Values from experiment

Q: What refractive index has been measured for PbCuNd(CO3)3(OH)(H2O)1.5 (Pnma, at 589 nm, schuilingite-(Nd), greatest principal value)?
A: 1.795.

Task: give the experimental result for Mn3Al2Si3O12 (at 589 nm, spessartite, natural mineral).
Answer: refractive index 1.8

Task: give the experimental result for Ba2NaNb5O15 (at 532 nm, middle principal value).
Answer: refractive index 2.37

Q: What refractive index has been measured for CdSe (at 3390 nm, hexagonal, along c)?
A: 2.471.

Q: What refractive index has been measured for (NH4)2Fe(SO4)2(H2O)6 (P21/c, at 589 nm, mohrite, least principal value)?
A: 1.487.

Q: What refractive index has been measured for (NH4)2B10O16(H2O)5 (at 589 nm, larderellite, least principal value)?
A: 1.493.

Task: give the experimental result for LiNbO3 (at 435.84 nm, congruently melting composition, along c, 293 K).
Answer: refractive index 2.2928

Task: give the experimental result for CsI (at emission peak, 420 or 310 nm).
Answer: refractive index 1.95

Q: What refractive index has been measured for SiO2 (amorphous, film, representative value for 1-8 um)?
A: 1.44.

Q: What refractive index has been measured for Ca2SiB5O9(OH)5 (at 589 nm, howlite, mean index of compact nodules)?
A: 1.59.

Task: give the experimental result for ZnTe (film, at 650 nm, evaporated layer).
Answer: refractive index 3.06

Q: What refractive index has been measured for MgSiO3 (Pbca, enstatite, greatest principal value)?
A: 1.66.

Task: give the experimental result for AgCl (at 589 nm, chlorargyrite).
Answer: refractive index 2.061

Task: give the experimental result for GaAs (at 1000 nm).
Answer: refractive index 3.6

Task: give the experimental result for KH2PO4 (at 694.3 nm, along c).
Answer: refractive index 1.466

Task: give the experimental result for TeO2 (linear index).
Answer: refractive index 2.279